Researchers measured InYbSe3 (orthorhombic) and found that its unit cell is a = 11.28 Å, b = 8.12 Å, c = 23.84 Å.
When Ba5.37Na0.66Nb8.88Ti1.05O30 (tetragonal) is measured, the unit cell is a = 12.52 Å, c = 4.014 Å.
When K4Na12(H2O)18Be8Si28O72 (lovdarite) is measured, the unit cell is a = 39.576 Å, b = 6.931 Å, c = 7.153 Å.
Researchers measured Ba2GeS4 (orthorhombic) and found that its unit cell is a = 8.983 Å.